It takes 2.07 eV to lift an electron across the bandgap of La₄InSbS₉. For Cu₂MnGeS₄, $E_g$ = 2.21 eV. Ag₃AsS₃ has a 2.0 eV bandgap. For SnMo₆S₈, the bandgap is zero. The valence and conduction bands of KYGeS₄ are separated by 3.15 eV. Consider CdEr₂S₄, which has a bandgap of 1.8 eV.